Values from experiment

Ag (from single-crystal elastic constants, 298 K) | experimental | bulk modulus 100 GPa
Fe2SiO4 (Fd-3m, γ (spinel), K' fixed at 4.0, 298 K) | experimental | bulk modulus 212 GPa
MgSiO3 (perovskite, 300 K) | experimental | bulk modulus 266 GPa
FeO (298 K) | experimental | bulk modulus 155 GPa
NaBSi3O8 (P-1, reedmergnerite) | experimental | bulk modulus 69 GPa
PbSe (cubic, from elastic constants) | experimental | bulk modulus 48 GPa
Cu (298 K) | experimental | bulk modulus 140 GPa
CuInSe2 | experimental | bulk modulus 75 GPa